Reported measurements

Th3Si2 (P4/mbm, U3Si2 type) was studied experimentally, and its density equals 9.8 g/cm³.
As measured, CsICl4 is found to have a density of 3.37 g/cm³.